Table 9. Band-gap energy of some solids
Material	E_g (eV)
Cs2CdSn3Se8	2.16
Cd4P2Cl3	2.21